Laboratory data

composition, source, unit cell
"K2Pt(OH)6 (R-3, Na2Sn(OH)6 type)", experimental, a = 6.42 Å
"DyGdLuTbTm (P63/mmc, hcp)", experimental, "a = 3.59 Å, c = 5.65 Å"
"CaPt2 (Fd-3m, MgCu2 type)", experimental, a = 7.614 Å
Ni3C (hcp), experimental, a = 2.651 Å